Reported measurements

| compound | reflectance [%], measured |
|---|---|
| PbO (α (lithargite), in air, visible light, rounded) | 20 |
| Sb2S3 (Pnma, at 640 nm, stibnite, R1, lower of the two polarised reflectances) | 30.8 |
| Si (at 1e+06 nm, at 300 GHz, partly sample-dependent) | 30 |
| Nb (at 10000 nm, polished, rms roughness 0.19 um, 298 K) | 95 |
| CdTe (at 253 nm) | 39 |
| Cu26Fe4Ge4S32 (at 580 nm, germanite, natural mineral, polished section) | 21.8 |
| MnO(OH) (at 540 nm, manganite, minimum) | 17 |
| Ni (at 450 nm, mirror-like surface, 298 K) | 58.5 |
| InSb (F-43m, at 20000 nm, zincblende) | 35 |
| PbTe (Fm-3m, at 465 nm, altaite, polished section) | 74 |
| Cu2O (at 546 nm, cuprite) | 26.6 |
| CuFeS2 (at 420 nm, chalcopyrite, maximum) | 18 |
| Ag8SbTe2S3 (at 400 nm, benleonardite, R1, polished section, As-bearing natural sample) | 35.6 |
| Cu3AsS4 (Pmn21, at 640 nm, enargite, R1, minimum, polarised) | 26.8 |
| Cr1.5Fe0.2 (Pm-3m, at 640 nm, ferchromide) | 61.8 |
| Rh (at 4000 nm) | 93 |
| Ag3AuSe2 (at 480 nm, fischesserite, Rmin, average of two) | 29.1 |
| Cu6Fe2SnS8 (P-4m2, at 580 nm, mawsonite, R1, polished section) | 25.6 |
| Tl2Cu3FeSe4 (at 640 nm, bukovite, R1, lower of two polarisations) | 24.2 |
| Fe (at 3000 nm, polished, near-normal incidence) | 84.5 |
| CuFe2S3 (Pnma, at 640 nm, cubanite, R1, polished section) | 40.7 |
| Fe (at 600 nm, polished) | 57 |
| Ni (at 10000 nm, largest of several measurements, 300 K) | 96.5 |
| GaAs (at 413.3 nm) | 47.2 |